Reported measurements

Experiments find that ZrSiO4 (I41/amd, ceramic, zircon, 373 K) has a thermal conductivity of 6.1 W/(m K).

Experiment gives Cu26V2Sn6S32 (P-43n, colusite, total, p-type, 680 K) a thermal conductivity of 0.5 W/(m K).

Experiment gives Pb0.77Sn0.23Se (Fm-3m, 3.4e+19 carriers per cm³, rock-salt, total, n-type, Sb-doped, 300 K) a thermal conductivity of 2.51 W/(m K).

Experiments find that CaYAlO4 (undoped, along c) has a thermal conductivity of 3.3 W/(m K).

Experiments find that Si3N4 (ceramic, hot-pressed) has a thermal conductivity of 20.9 W/(m K).

Experiment gives UO2 (ceramic, 3-10% porosity, 373 K) a thermal conductivity of 8.37 W/(m K).

Experiment gives W (673 K) a thermal conductivity of 126 W/(m K).

Experiments find that SiO2 (low-quartz, average over crystal directions, 773 K) has a thermal conductivity of 3.5 W/(m K).